Laboratory data

- CaCO3 (R-3c, calcite, mean over 0-50 C, 273 to 323 K): heat capacity (experimental) 78.5 J/(mol K)
- H3PO4 (monoclinic, 298 K): heat capacity (experimental) 106.61 J/(mol K)
- Mg (P63/mmc, hcp, 298.15 K): heat capacity (experimental) 24.869 J/(mol K)
- Fe2SiO4 (Pnma, fayalite, 298.15 K): heat capacity (experimental) 132.8 J/(mol K)
- SiO2 (298 K): heat capacity (experimental) 47.4 J/(mol K)
- Zr (mean over temperature range, 273 to 373 K): heat capacity (experimental) 25.2 J/(mol K)
- NaF (298 K): heat capacity (experimental) 46.02 J/(mol K)
- SiO2 (amorphous): heat capacity (experimental) 50.4 J/(mol K)
- Cu (at 273 or 293 K): heat capacity (experimental) 24.5 J/(mol K)
- Tm2O3 (298 K): heat capacity (experimental) 116.7 J/(mol K)
- Se (298 K): heat capacity (experimental) 24.89 J/(mol K)
- NaCl (mean over 0-100 °C, 273 to 373 K): heat capacity (experimental) 53.8 J/(mol K)
- KO2 (298.15 K): heat capacity (experimental) 77.5 J/(mol K)
- KCl (sylvite, 298 K): heat capacity (experimental) 51.3 J/(mol K)
- Sn (273 to 373 K): heat capacity (experimental) 28.5 J/(mol K)
- K2PtCl6 (298 K): heat capacity (experimental) 205.6 J/(mol K)
- Na (at STP): heat capacity (experimental) 28.19 J/(mol K)
- SrO (298.15 K): heat capacity (experimental) 44.8 J/(mol K)
- Tb (293 K): heat capacity (experimental) 29.3 J/(mol K)
- Fe (α, bcc, 298 K): heat capacity (experimental) 25 J/(mol K)
- VO2 (α, 298 K): heat capacity (experimental) 62.58 J/(mol K)
- Pu (298 K): heat capacity (experimental) 31.7 J/(mol K)
- SiO2 (amorphous, quartz fibre, 293 K): heat capacity (experimental) 47.4 J/(mol K)
- Rb (constant value given for 298-312 K, 298 to 312 K): heat capacity (experimental) 30.4 J/(mol K)